Experimental results

## Pb2(UO2)3(PO4)2(OH)4(H2O)3 (P21/m, at 589 nm, dumontite, middle principal value)
Experimental results
refractive index: 1.9

## Cu(UO2)2(PO4)2(H2O)8 (at 515 nm, torbernite, air dried to 8 H2O, along c)
Experimental results
refractive index: 1.6

## CaCO3 (μ-CaCO3 (vaterite), in the basal plane)
Experimental results
refractive index: 1.6

## Mg7Si8O22(OH)2 (at 589 nm, anthophyllite, synthetic end-member, greatest principal value)
Experimental results
refractive index: 1.6

## Be3Al2Si6O18 (P6/mcc, at 589 nm, beryl, in the basal plane)
Experimental results
refractive index: 1.6

## LiRbPt(CN)4(H2O)3 (at 589 nm, middle principal value)
Experimental results
refractive index: 1.6

## NaLiSi2O5(H2O)2 (C2/c, at 589 nm, silinaite, least principal value)
Experimental results
refractive index: 1.5

## Bi12GeO20 (film, polycrystalline, RF sputtered)
Experimental results
refractive index: 2.6

## SiO2 (quartz, visible range, relative to air)
Experimental results
refractive index: 1.6

## Pb3Ge(SO4)2(OH)6(H2O)3 (P-62c, at 589 nm, fleischerite, along c)
Experimental results
refractive index: 1.8

## Al2.4Si0.6O4.8 (Pbam, at 589 nm, mullite (2:1), least principal value)
Experimental results
refractive index: 1.6

## KI (at 434 nm, 293 K)
Experimental results
refractive index: 1.7